Values from experiment

[measured] Ni (film, at 9000 nm, electrolytically deposited): reflectance = 95.6 %
[measured] Ni (at 632 nm): reflectance = 65 %
[measured] CuFe2S3 (Pnma, at 546 nm, cubanite, R2, maximum of bireflectance, polished section): reflectance = 39.4 %
[measured] Ag (at 520 nm): reflectance = 94 %
[measured] Pd (at 579 nm): reflectance = 65 %
[measured] NiSe (at 580 nm, mäkinenite, R1, polished section): reflectance = 53.2 %
[measured] BeO (at 13300 nm, reststrahlen peak maximum, 298 K): reflectance = 95 %
[measured] Ag (silver, white-light average, not a single wavelength): reflectance = 85 %
[measured] Pb2As2S5 (P21/m, at 580 nm, dufrenoysite, R2, higher of two polarisations): reflectance = 38 %
[measured] PbSO4 (at 22000 nm, anglesite, along b): reflectance = 9.54 %
[measured] TlCu5SbS2 (at 640 nm, rohaite, R2, maximum for polarised light): reflectance = 34 %
[measured] Sb2Te3 (R-3m, at 580 nm, tellurantimony, R2, polished section, natural mineral): reflectance = 64.8 %
[measured] Ag1.18Cu0.82S (at 640 nm, mckinstryite, R2, polished section): reflectance = 26.4 %
[measured] Tl2S (R-3, at 650 nm, carlinite, R1, lower of the bireflectance pair): reflectance = 40.5 %
[measured] PbSO4 (anglesite, polished section, visible light): reflectance = 9.5 %
[measured] Ca5(PO4)3F (at 22000 nm, apatite, along c): reflectance = 5.2 %
[measured] PbS (at 93800 nm, reststrahlen peak maximum, 298 K): reflectance = 94 %
[measured] Cu (at 950 nm): reflectance = 99 %
[measured] MnGaGe (film, at 632.8 nm): reflectance = 47 %
[measured] FeTiO3 (R-3, at 546 nm, ilmenite, natural mineral, along c): reflectance = 15.8 %
[measured] Cu (film, at 10600 nm, evaporated film, 298 K): reflectance = 99 %
[measured] Ge (at 619.9 nm, derived from measured dielectric function): reflectance = 49.5 %
[measured] W (at 2000 nm): reflectance = 90 %
[measured] K (at 472 nm, computed from measured optical constants): reflectance = 86.9 %